Laboratory data

CuInSe2 (chalcopyrite, direct) | measured | band gap 1.04 eV
Zn3As2 (tetragonal, 300 K) | measured | band gap 0.93 eV